| compound | formation enthalpy [kJ/mol], measured |
|---|---|
| ZrI2 | -285 |